- LaP2 (Cc, high-temperature LaAs2 type, for P-P): bond length (measured) 2.198 Å
- Al (Fm-3m, fcc, stated as at the melting point, for Al-Al): bond length (measured) 2.86 Å
- Co5Ge2.2Nd6 (P-6m2, for Co-Ge): bond length (measured) 2.491 Å
- ZnTe (for Zn-Te): bond length (measured) 2.64 Å
- KMnF3 (for Mn-F): bond length (measured) 2.093 Å
- SbCl3F2 (average, tetramer, for Sb-Cl): bond length (measured) 2.25 Å
- UGa5Co (P4/mmm, HoGa5Co type, for U-Ga): bond length (measured) 2.9638 Å
- TiS3 (P21/m, ZrSe3 type, variant B, S2 pair, for S-S): bond length (measured) 2.038 Å
- Mo (bcc, for Mo-Mo): bond length (measured) 2.7252 Å
- Ca3(PO4)2 (α, grand mean over phosphate tetrahedra, for P-O): bond length (measured) 1.538 Å
- Mo6Br12(H2O)2 (terminal water, for Mo-O): bond length (measured) 2.19 Å
- CaAl4O7 (C2/c, shortest, Al(2) site, for Al-O): bond length (measured) 1.741 Å
- Al2SiO5 (kyanite, mean of six, M1 site, for Al-O): bond length (measured) 1.902 Å
- MgSiO3 (orthopyroxene, mean over M2 octahedral site, for Mg-O): bond length (measured) 2.158 Å
- U (orthorhombic, for U-U): bond length (measured) 2.76 Å
- Ge (tetrahedral structure, for Ge-Ge): bond length (measured) 2.44 Å